Experimental results

## U0.9Nb0.1 (chemical interdiffusion, for Nb, 1073 to 1269 K)
Measured results
activation energy of diffusion: 91 kJ/mol

## (NH4)3PMo12O40 (14.5 um particles, for Rb)
Measured results
activation energy of diffusion: 49 kJ/mol

## Cd (for Cd, 453 to 573 K)
Measured results
activation energy of diffusion: 86 kJ/mol

## Fe (fcc, interstitial solute, for C)
Measured results
activation energy of diffusion: 144 kJ/mol